- Ni (298 K): elastic constant C44 (lab-measured) 121 GPa
- Ir (cubic, 300 K): elastic constant C44 (lab-measured) 256 GPa
- Al: elastic constant C44 (lab-measured) 29 GPa
- Ni (bulk value): elastic constant C44 (lab-measured) 126 GPa
- Al (adiabatic, 373 K): elastic constant C44 (lab-measured) 27 GPa
- GaSb (300 K): elastic constant C44 (lab-measured) 43 GPa
- AgMg (beta', 77 K): elastic constant C44 (lab-measured) 52 GPa
- Cu (298 K): elastic constant C44 (lab-measured) 75 GPa
- Sn (tetragonal, adiabatic, 378 K): elastic constant C44 (lab-measured) 20 GPa